Laboratory data

Experiments find that SiC (CVD coating material) has a thermal conductivity of 125 W/(m K). Experiment gives Al (approximate, 298 K) a thermal conductivity of 240 W/(m K). Experiment gives Al2O3 (R-3c, ruby, Cr3+-doped laser crystal, along a) a thermal conductivity of 33 W/(m K). Experiments find that Bi2Se3 (R-3m, rhombohedral) has a thermal conductivity of 1.7 W/(m K).